Reported measurements

Experiments find that MgAl2O4 (Fd-3m, ceramic, spinel, plasma-sprayed coating on Ti, at 10 kHz) has a static permittivity of 8.1.